Reported measurements

formula & method & monoclinic angle β [°] \\
\hline
Ag3AsS3 (xanthokon) & experiment & 110 \\
Rb3(NO3)(B12H12) (monoclinic, distorted anti-perovskite) & experiment & 99 \\
Cu2Te (α_I (monoclinic), phase stable RT-448 K) & experiment & 120 \\
MgSO4(H2O)4 (leonhardtite, monoclinic) & experiment & 91 \\
(S3N2NH2)2SnCl6 & experiment & 94 \\
Cu2P4O12 (cyclotetraphosphate, monoclinic C2/c) & experiment & 119 \\
Pb2P2O7 (powder, high-temperature monoclinic, P21/n setting, 1023 K) & experiment & 95 \\
Li2SnO3 (β) & experiment & 100 \\
SrSn(PO4)2 (298 K) & experiment & 116 \\
Ca2Mn5Be4P6O24(OH)4(H2O)6 (roscherite) & experiment & 95 \\
Fe4.2Mg2.8Si8O22(OH)2 (cummingtonite) & experiment & 102 \\
GaTe (monoclinic) & experiment & 104 \\
Ca2In(PO4)(HPO4)2(H2O) & experiment & 114 \\
Ta2O5 (monoclinic cell) & experiment & 121 \\
BaBiO3 (monoclinic perovskite, 298 K) & experiment & 90 \\
KFeSi3O8 (sanidine, monoclinic) & experiment & 116 \\
Sc2SiO5 (monoclinic C2/c) & experiment & 104 \\
Ca2Cu(UO2)(CO3)4(H2O)6 (voglite) & experiment & 104 \\
PuPO4 (monoclinic) & experiment & 104 \\
Pb5Sb6S14 (monoclinic) & experiment & 126 \\
Ca4Mg(AsO3OH)2(AsO4)2(H2O)4 (irhtemite) & experiment & 97 \\
(NH4)2CrO4 & experiment & 116 \\
Gd3(BO3)2F3 (powder, synthesised at 3 GPa) & experiment & 97 \\
Na2B4O7(H2O)10 (borax, monoclinic) & experiment & 107 \\
AlCl2Br (AlCl3 type) & experiment & 108 \\
Na3InAs2 (monoclinic) & experiment & 93 \\
K3Nd(VO4)2 & experiment & 91 \\
(NH4)2Co(SO4)2(H2O)6 (Tutton salt) & experiment & 107 \\
NaGaGe3Se8 (monoclinic) & experiment & 102 \\
Na3CoF6 (cryolite type) & experiment & 90 \\
Na3BP2O8 (monoclinic) & experiment & 92 \\
CaFeSi2O6 (hedenbergite (clinopyroxene)) & experiment & 105 \\